Band gap
- YNiGe3: 0 eV
- U3Ni3Sb4: 0.27 eV